| composition | heat capacity [cal/(mol K)], measured |
|---|---|
| Fe5Si3 (η, 293 K) | 47.7 |
| Lu (P63/mmc, hcp, 298 K) | 6.37 |
| TiH1.718 (298.15 K) | 7.3 |
| Na2HPO4(H2O)12 (275 to 307 K) | 133.4 |
| CaP2O6 (287 to 371 K) | 39.5 |
| C (diamond, 306.4 K) | 1.582 |
| CeO2 (constant value given for the temperature range, 273 to 373 K) | 15.1 |
| ZrCl4 (298 K) | 28.7 |
| TaC (298.15 K) | 8.76 |
| CaO (298 K) | 10.07 |
| ZnO | 9.6 |
| Cu (mean between 0 and 100 C, 273 to 373 K) | 5.92 |
| CoF3 | 21.94 |
| NaPO3 (290 to 317 K) | 22.1 |
| CrCl2 (298 K) | 16.9 |
| TaC (298 K) | 8.79 |